{"formula": "Zn (P63/mmc, hcp, 298.15 K)", "source": "lab-measured", "standard entropy [J/(mol K)]": 42}